Reported measurements

compound	thermal conductivity (experimental) [W/(m K)]
Ag (99.98% pure, 373 K)	415
Cu (811 K)	341
Na0.02Sn0.98Se (polycrystal, p-type, perpendicular to pressing direction, sample density 5.62 g/cm3, 798 K)	0.4
Si3N4 (300 K)	33
KGd(WO4)2 (Yb-doped, along b, 373 K)	3.8
Pt0.90Ir0.10 (298 K)	31
Mg2Al4Si5O18 (ceramic, cordierite, bulk density 2.50 g/cm3)	4
Al2O3 (ceramic, 99% Al2O3 ceramic)	30
Al2O3 (ceramic, 99.5% Al2O3 ceramic)	37
Fe2SiO4 (fayalite, 293 K)	3.16
LaMgAl11O19 (P63/mmc, hexagonal, along c)	2.68
ZrSiO4 (zircon, 0% porosity, 1673 K)	3.97